Q: What size of the conduction band offset has been measured for InP (low temperature, 100 A single quantum well, with In0.66Ga0.34As0.755P0.245, InP's edge is higher)?
A: 178 meV.

Task: give the experimental result for Ga0.31In0.69As (film, strained 70 A wells in InP-barrier superlattice, corrected from activation energy, with InP, InP's edge is higher).
Answer: size of the conduction band offset 315 meV